E_g(Tl6SeI4) = 1.86 eV. The accepted value for the bandgap of Cu2Tl2SnS4 is 1.4 eV. Tl2Sn2S5 exhibits a bandgap of 1.17 eV. Take the bandgap of Tl2GeSe3 to be about 1.7 eV. Another example is CdTl2Se4, with a bandgap of 0.84 eV. TlFeSe2 is known to have a bandgap of 0.68 eV.